Band gap
- BaTa2O6: 4.1 eV
- MnTa3S6: 0 eV
- KBa2Ta3O10: 3.5 eV
- Sr5Ta4O15: 4.75 eV